Reported measurements

composition, source, Young's modulus [GPa]
"AlN (ceramic, sintered, density 3.25 g/cm3, 298 K)", experimental, 330
Cs (bcc), experimental, 1.72
"BeO (ceramic, sintered, 3-7% porosity)", experimental, 310
"Ni (Fm-3m, fcc, directionally solidified, <100> growth texture, along [100])", experimental, 125
La (dhcp), experimental, 38.4
Ni (fcc), experimental, 206
HfC (reference value at or below room temperature), experimental, 410
Cu, experimental, 124.8
Ir (291 K), experimental, 520
"Au (film, vacuum-evaporated polycrystalline, 300 C)", experimental, 61.3
"Fe (maximum over crystal directions, 298 K)", experimental, 272.7
"MoSi2 (ceramic, 5% porosity)", experimental, 407
Cu (fcc), experimental, 130
Ti (293 K), experimental, 112
"TiFe0.125Co0.875Sb0.875Sn0.125 (polycrystal, half-Heusler, hot-pressed)", experimental, 191.8
"Zn (polycrystal, 293 K)", experimental, 92.2